Measured properties

[measured] CdCr2Se4 (Fd-3m, spinel): Curie temperature = 129 K
[measured] La(Fe0.92Co0.08)11.9Si1.1 (Fm-3c, NaZn13 type): Curie temperature = 301 K
[measured] Th6Mn23H30: Curie temperature = 329 K
[measured] CoS2: Curie temperature = 116 K
[measured] CsMnF4 (powder): Curie temperature = 19 K
[measured] GdNi2: Curie temperature = 77 K
[measured] Pr0.65Sr0.3Ca0.05MnO3 (Pnma, polycrystal, orthorhombic perovskite, in 0.05 T): Curie temperature = 261 K
[measured] Ni2MnGa: Curie temperature = 380 K
[measured] Dy2Fe17N2.8 (P63/mmc, Th2Ni17 type): Curie temperature = 725 K
[measured] Y2Fe14B: Curie temperature = 568 K
[measured] Co2MnSn: Curie temperature = 800 K
[measured] CePd0.5Ni0.5 (Cmcm, CrB type): Curie temperature = 10 K
[measured] GdMn2Si2 (low-temperature ferromagnetic phase; antiferromagnetic above this): Curie temperature = 65 K
[measured] NpAl2 (Laves): Curie temperature = 56 K
[measured] Eu0.5Gd0.5Se (polycrystal): Curie temperature = 20 K
[measured] RhMnAs (ferromagnetic only above 158 K, first-order transition to antiferromagnet below): Curie temperature = 200 K
[measured] TlCrS2 (powder): Curie temperature = 125 K
[measured] Y2Fe14BH2.5: Curie temperature = 650 K
[measured] GdNi5 (P6/mmm, CaCu5 type): Curie temperature = 27 K
[measured] MnAs (P63/mmc, NiAs type, on cooling): Curie temperature = 306 K
[measured] Au4Mn0.4Cr0.6: Curie temperature = 225 K
[measured] CuFe2O4 (tetragonal spinel (c/a > 1)): Curie temperature = 763 K
[measured] CsMn2(CN)6(H2O)0.5 (ferrimagnetic ordering): Curie temperature = 31 K
[measured] Co2TiAl (Fm-3m, L2_1): Curie temperature = 148 K
[measured] FeOOH (feroxyhyte (δ)): Curie temperature = 455 K
[measured] LaFe10.96Co0.97Si1.07: Curie temperature = 289 K
[measured] (Cr0.98Mn0.02)2GeC (polycrystal, MAX phase, approximate; higher of two transitions, from Mn-rich regions): Curie temperature = 120 K
[measured] Mn0.57Ge0.43 (amorphous, film): Curie temperature = 213 K
[measured] Fe (bcc): Curie temperature = 1030 K
[measured] Fe3Pt (disordered fcc): Curie temperature = 290 K
[measured] Fe3O4 (magnetite): Curie temperature = 856 K
[measured] Y(Co0.84Al0.16)2: Curie temperature = 22 K